Experimental results

In the laboratory, Li (298 K) shows a heat capacity of 24.79 J/(mol K).
In the laboratory, As (gray, rhombohedral) shows a heat capacity of 24.7 J/(mol K).
In the laboratory, H2O (ice, 273 K) shows a heat capacity of 36.6 J/(mol K).
According to lab measurements, Te has a heat capacity of 25.29 J/(mol K).
In the laboratory, Re (mean over 0 to 100 °C, 273 to 373 K) shows a heat capacity of 26.1 J/(mol K).
According to lab measurements, Al2O3 (Ti-doped) has a heat capacity of 78 J/(mol K).
In the laboratory, Cr (293 K) shows a heat capacity of 23.23 J/(mol K).
In the laboratory, TlBr (Pm-3m) shows a heat capacity of 50.54 J/(mol K).
According to lab measurements, Cd3As2 (298.15 K) has a heat capacity of 125.3 J/(mol K).
In the laboratory, La (mean over the temperature range, 273 to 373 K) shows a heat capacity of 26 J/(mol K).
According to lab measurements, Na2SO4 (orthorhombic, 298 K) has a heat capacity of 128.2 J/(mol K).
According to lab measurements, PbF2 has a heat capacity of 74.28 J/(mol K).